[experimental] NiTi (low-temperature phase, Nitinol, near-equiatomic): density = 6.5 g/cm³
[experimental] SmCl3(H2O)6 (monoclinic): density = 2.4 g/cm³